Experimental results

Task: give the experimental result for Dy2Ti2O7 (demagnetisation corrected).
Answer: Curie-Weiss temperature 1.2 K